Laboratory data

Researchers measured KCl and found that its heat of fusion is 26.82 kJ/mol.

Researchers measured Pr (cI) and found that its heat of fusion is 6.89 kJ/mol.